Measured properties

Experiments find that Pb9Sb8S21 (semseyite, monoclinic) has a unit cell of b = 11.96 Å.
Experiments find that KLaF4 (β1) has a unit cell of a = 6.54 Å, c = 3.8 Å.